Laboratory data

LaBa0.5Sr0.25Ca0.25Co2O5 (P4/mmm, powder, A-site ordered double perovskite, tetragonal, oxygen content 5+delta, 298 K) was studied experimentally, and its unit cell equals a = 3.9 Å, c = 7.66 Å.
Sn (I41/amd, powder, β, graphically extrapolated from 308 K and above, 293 K) was studied experimentally, and its unit cell equals a = 5.83 Å, c = 3.18 Å.